Measured properties

When Ce2P6O18(H2O)10 (orthorhombic) is measured, the unit cell is a = 13.522 Å, b = 13.105 Å, c = 6.938 Å.
Researchers measured Ge5As2Te8 (trigonal) and found that its unit cell is c = 27.54 Å.
Researchers measured VN0.37 (hexagonal β, lower nitrogen phase limit) and found that its unit cell is a = 2.832 Å, c = 4.533 Å.
When V2Ga5 (P4/mbm, Mg2Hg5 type) is measured, the unit cell is c = 2.7 Å.
Researchers measured Co2NbGa (Heusler) and found that its unit cell is a = 5.95 Å.
Researchers measured Al3Ti (I4/mmm, D022) and found that its unit cell is a = 3.83 Å, c = 8.57 Å.
When BaFeSi4O10 (P4/ncc, gillespite) is measured, the unit cell is a = 7.516 Å, c = 16.077 Å.
Researchers measured Sm3B3N6 (trigonal) and found that its unit cell is a = 11.952 Å.
Researchers measured ThSiO4 (I41/amd, thorite) and found that its unit cell is a = 7.12 Å, c = 6.32 Å.
When BaCeO3 (perovskite (E2_1), indexed as cubic perovskite type) is measured, the unit cell is a = 4.39 Å.
Researchers measured Ti2Bi (Ti2Bi type) and found that its unit cell is a = 4.05 Å, c = 14.5 Å.
When (NH4)2NiF4 (powder, tetragonal) is measured, the unit cell is a = 4.084 Å, c = 13.79 Å.
Researchers measured MgO (Fm-3m, rock salt, 1570 K) and found that its unit cell is a = 4.291 Å.
When HSrFe3(PO4)2(OH)6 (R-3m, benauite) is measured, the unit cell is a = 7.28 Å, c = 16.85 Å.
When Be2SiO4 (phenacite) is measured, the unit cell is a = 12.45 Å, c = 8.23 Å.
Researchers measured FeVO4 (orthorhombic high-pressure form, high-pressure form synthesised at 60000 at, 750 C) and found that its unit cell is a = 4.491 Å, b = 4.9 Å, c = 5.53 Å.